Laboratory data

| formula | monoclinic angle β [°], lab-measured |
|---|---|
| (K0.77Na0.16Ba0.05)Mg3(Al1.05Si2.95)O10(OH)0.7F1.3 (phlogopite 1M) | 100.08 |
| (UO2)(HSeO3)2(H2O) | 82.3 |
| SiPt3 (low-temperature, mC16, F2/m setting) | 88.11 |
| Na2Mn(SeO4)2(H2O)2 | 105.78 |
| Na1.3K1.2Ca1.55Al6.2Si29.8O72(H2O)23 (clinoptilolite (heulandite type), natural sample) | 116.39 |
| TmRh3B2 (ErIr3B2 type) | 90.8 |
| CrF2 (monoclinic) | 96.5 |
| Co(NO3)2(H2O)6 | 119 |